Experimental results

composition	magnetic order (experimental)
TmMn0.33Fe0.67O3 (below 141 K)	antiferromagnetic
Pr2CuO4	antiferromagnetic
LaVO3 (distorted perovskite, C-type V order)	antiferromagnetic
EuCr3(BO3)4	antiferromagnetic
La0.58Sr0.41CoO3 (cubic perovskite, bulk sample, oxygen content nominal)	ferromagnetic
BiFeO3 (G-type, or weakly ferromagnetic)	antiferromagnetic
FeRh (Pm-3m, B2, AF-II type ground state)	antiferromagnetic
Ru2MnSn (L21)	antiferromagnetic
Mn3Ir (Pm-3m, Cu3Au type, triangular non-collinear)	antiferromagnetic
NiO (fcc magnetic ion lattice)	antiferromagnetic
O2 (monoclinic)	antiferromagnetic
Fe0.65Mn0.35 (fcc)	antiferromagnetic